Measured properties

| formula | unit cell, measured |
|---|---|
| Na2In2SiS6 (monoclinic) | b = 7.79 Å |
| MnVO3 (triclinic ilmenite, phase I) | a = 5.07 Å, b = 5.55 Å, c = 5.02 Å |
| Ca(La0.5Nb0.5)O3 (perovskite, monoclinic) | a = 4.07 Å, b = 4.07 Å, c = 4.07 Å |
| Al2O3 (γ, cubic spinel cell) | a = 7.86 Å |
| ZrC0.97 (Fm-3m, NaCl type, 83 K) | a = 4.7 Å |
| Mg2SiO4 (olivine) | a = 10.26 Å, b = 6 Å, c = 4.77 Å |
| MnMoO4 (α) | b = 9.53 Å |
| Ta3Cl5O2 (powder, orthorhombic) | a = 7.9 Å, b = 14.39 Å, c = 6.59 Å |
| Y2Ba4Cu7O15 (orthorhombic) | a = 3.85 Å, c = 50.3 Å |
| Li10Pb3 (D8_3) | a = 10.08 Å |
| NiGa2O4 (Fd-3m, spinel, inverse spinel) | a = 8.26 Å |
| Mn3B(PO4)(OH)6 (seamanite) | a = 7.82 Å |